According to lab measurements, As (at 470 nm, ordinary ray, read from dispersion curve, natural mineral, in the basal plane) has a reflectance of 47 %. In the laboratory, ZnSe (at 1000 nm, wavelength approximate) shows a reflectance of 18 %.